{"formula": "Gd2Ti1.5Zr0.5O7 (pyrochlore, dc conductivity, for O)", "source": "measured", "activation energy of ionic conduction [eV]": 0.7}
{"formula": "KCl (Fm-3m, NaCl structure, anion part of two-term fit, for Cl)", "source": "measured", "activation energy of ionic conduction [eV]": 2.17}
{"formula": "Li8P2S9 (amorphous, film, 80Li2S-20P2S5 glass, pulsed laser deposited, for Li)", "source": "measured", "activation energy of ionic conduction [eV]": 0.39}
{"formula": "(ZrO2)0.92(Y2O3)0.08 (for O, 673 to 773 K)", "source": "measured", "activation energy of ionic conduction [eV]": 1.1}
{"formula": "Li6PS5Cl (for Li)", "source": "measured", "activation energy of ionic conduction [eV]": 0.33}
{"formula": "Li10GeP2S12 (for Li)", "source": "measured", "activation energy of ionic conduction [eV]": 0.22}
{"formula": "HSbO3(H2O)0.5 (cubic, protonic conduction, ion-exchanged material, for H)", "source": "measured", "activation energy of ionic conduction [eV]": 0.39}
{"formula": "Li9AlSiO8 (for Li)", "source": "measured", "activation energy of ionic conduction [eV]": 0.55}
{"formula": "N2H6SO4 (for H)", "source": "measured", "activation energy of ionic conduction [eV]": 0.23}
{"formula": "NaI (polycrystal, from fit of sigma, 443 to 623 K)", "source": "measured", "activation energy of ionic conduction [eV]": 0.6}
{"formula": "(H3O)Zr2(PO4)3 (polycrystal, hydronium compound, before water loss, for H)", "source": "measured", "activation energy of ionic conduction [eV]": 0.56}
{"formula": "Li6.75La2.25Sr0.75NbZrO12 (ceramic, cubic garnet, total (bulk + grain boundary) conductivity, from sigma*T Arrhenius plot, approximate value common to the series, porous ceramic, for Li, 293 to 373 K)", "source": "measured", "activation energy of ionic conduction [eV]": 0.43}
{"formula": "Li0.33La0.56TiO3 (perovskite, crystalline, for Li)", "source": "measured", "activation energy of ionic conduction [eV]": 0.33}
{"formula": "Ag2HgI4 (α, for Ag)", "source": "measured", "activation energy of ionic conduction [eV]": 0.33}
{"formula": "NaCl (993 to 1073 K)", "source": "measured", "activation energy of ionic conduction [eV]": 2.19}
{"formula": "(ZrO2)0.92(Y2O3)0.08 (ceramic, cubic, bulk (grain interior) contribution, for O)", "source": "measured", "activation energy of ionic conduction [eV]": 1.01}
{"formula": "TlCl (near melting point)", "source": "measured", "activation energy of ionic conduction [eV]": 0.79}
{"formula": "Gd0.2Ce0.8O1.9 (Fm-3m, ceramic, fluorite, high-temperature range, for O)", "source": "measured", "activation energy of ionic conduction [eV]": 0.78}
{"formula": "NaAl11O17 (beta alumina, approximate barrier to Na motion, for Na)", "source": "measured", "activation energy of ionic conduction [eV]": 0.15}
{"formula": "HUO2PO4(H2O)4 (proton conduction, hydrated, for H)", "source": "measured", "activation energy of ionic conduction [eV]": 0.35}
{"formula": "Li7P2.9Mn0.1S10.7I0.3 (triclinic, for Li)", "source": "measured", "activation energy of ionic conduction [eV]": 0.216}
{"formula": "Na1.14K0.86CoP2O7 (for Na, 633 to 753 K)", "source": "measured", "activation energy of ionic conduction [eV]": 1.34}
{"formula": "NaI (Fm-3m, NaCl structure, 623 to 873 K)", "source": "measured", "activation energy of ionic conduction [eV]": 1.23}
{"formula": "AgBr (for Ag, 563 to 683 K)", "source": "measured", "activation energy of ionic conduction [eV]": 1}
{"formula": "La0.9Sr0.1Ga0.8Mg0.2O2.85 (ceramic, perovskite, from total electrical conductivity, for O)", "source": "measured", "activation energy of ionic conduction [eV]": 1.07}
{"formula": "H2Sb4O11(H2O)3 (for H)", "source": "measured", "activation energy of ionic conduction [eV]": 0.42}
{"formula": "NaNO3 (along c, 293 to 503 K)", "source": "measured", "activation energy of ionic conduction [eV]": 0.94}
{"formula": "(ZrO2)0.92(Y2O3)0.08 (ceramic, total grain plus grain-boundary conductivity, from ln(sigma T), microwave sintered at 1450 C, for O)", "source": "measured", "activation energy of ionic conduction [eV]": 0.87}
{"formula": "LiNbO3 (protonic, congruent, Fe-doped, for H)", "source": "measured", "activation energy of ionic conduction [eV]": 1.17}
{"formula": "PbCl2", "source": "measured", "activation energy of ionic conduction [eV]": 0.4662}
{"formula": "Bi2W0.95Ta0.05O5.975 (extrinsic, low-temperature region, approximate, for O)", "source": "measured", "activation energy of ionic conduction [eV]": 0.8}
{"formula": "Li2O (for Li)", "source": "measured", "activation energy of ionic conduction [eV]": 0.94}